Values from experiment

## Cs2ZnSn3S8 (α, monoclinic, calculated from X-ray cell)
Measured results
density: 3.786 g/cm³

## La3Ga5SiO14
Measured results
density: 5.75 g/cm³

## TlPbI3 (orthorhombic)
Measured results
density: 6.6 g/cm³

## CuAl6(PO4)4(OH)8(H2O)4 (turquoise, printed as specific gravity)
Measured results
density: 2.7 g/cm³

## Sm2(SO4)3(H2O)8 (300.55 K)
Measured results
density: 2.97 g/cm³

## CaSO4 (anhydrite, specific gravity)
Measured results
density: 2.96 g/cm³

## CoB (Pnma, FeB type)
Measured results
density: 7.25 g/cm³

## Cu4SnS4 (α, monoclinic, from X-rays, 170 K)
Measured results
density: 4.953 g/cm³

## Sm (one of several solid forms)
Measured results
density: 7.54 g/cm³

## PI3
Measured results
density: 4.2 g/cm³

## Ce2(SeO4)3 (orthorhombic)
Measured results
density: 4.456 g/cm³

## Mn44Zn6Mg4Fe2(AsO3)4(AsO4)6(SiO4)12(OH)36 (P6322, kraisslite, calculated from X-ray cell)
Measured results
density: 3.92 g/cm³

## Bi4Ge3O12 (298 K)
Measured results
density: 7.13 g/cm³

## Cu2(UO2)2V2O8(OH)2(H2O)6 (P21/c, sengierite, measured specific gravity)
Measured results
density: 4.05 g/cm³

## Pu (δ, fcc, pure Pu, stable between 592 and 724 K)
Measured results
density: 15.92 g/cm³

## CoO(OH) (R-3m, heterogenite, calculated from X-ray cell)
Measured results
density: 4.931 g/cm³

## C (diamond, average for natural mineral samples)
Measured results
density: 3.52 g/cm³

## LiNbO3 (trigonal, X-ray density)
Measured results
density: 4.64 g/cm³

## Yb (293 K)
Measured results
density: 6.903 g/cm³

## Ca3(SO4)(CO3)Mn(OH)6(H2O)12 (P63, jouravskite, calculated from X-ray cell)
Measured results
density: 1.93 g/cm³

## RbFeS2 (C2/c, X-ray density)
Measured results
density: 3.21 g/cm³

## Cr (bcc)
Measured results
density: 7.1 g/cm³

## MgF2 (P42/mnm, polycrystal, rutile, bulk density, 298 K)
Measured results
density: 3.175 g/cm³

## (LaO)4Sn2S6 (orthorhombic, calculated from lattice parameters)
Measured results
density: 5.37 g/cm³

## Cu
Measured results
density: 8.89 g/cm³

## TmI3 (R-3, trigonal)
Measured results
density: 5.6 g/cm³

## Fe2O3 (hematite, average for mineral)
Measured results
density: 5.3 g/cm³

## Ag3Sb (dyscrasite, natural mineral)
Measured results
density: 9.74 g/cm³

## Ca2SiO4 (hexagonal)
Measured results
density: 3.04 g/cm³

## Si (293 K)
Measured results
density: 2.3263 g/cm³

## Ti (β, 1158 K)
Measured results
density: 4.35 g/cm³

## Mn2OHAsO4 (sarkinite)
Measured results
density: 4.2 g/cm³